composition	melting point (measured) [°C]
SrSO4	1600
MnO	1790